{"formula": "CrN", "source": "measured", "heat capacity [J/(mol K)]": 52.4}
{"formula": "Yb (300 K)", "source": "measured", "heat capacity [J/(mol K)]": 26.6}
{"formula": "NaCl (273 K)", "source": "measured", "heat capacity [J/(mol K)]": 50.85}
{"formula": "Zn (hcp, room temperature or 0-100 C mean)", "source": "measured", "heat capacity [J/(mol K)]": 25.3}
{"formula": "Ta2O5 (crystalline material, 300 K)", "source": "measured", "heat capacity [J/(mol K)]": 135}
{"formula": "S (orthorhombic, 298.15 K)", "source": "measured", "heat capacity [J/(mol K)]": 22.5}
{"formula": "K2SO4 (298 K)", "source": "measured", "heat capacity [J/(mol K)]": 129.9}
{"formula": "SbCl3 (from tabulated Cp(T) polynomial fit, 298 K)", "source": "measured", "heat capacity [J/(mol K)]": 106.73}
{"formula": "K2Al6(OH)12(SO4)4 (alunite, 298.15 K)", "source": "measured", "heat capacity [J/(mol K)]": 745.17}
{"formula": "AuCl3 (298 K)", "source": "measured", "heat capacity [J/(mol K)]": 94.82}
{"formula": "Sc (293 K)", "source": "measured", "heat capacity [J/(mol K)]": 25.3}
{"formula": "Ho (mean over 0-100 C, 273 to 373 K)", "source": "measured", "heat capacity [J/(mol K)]": 27}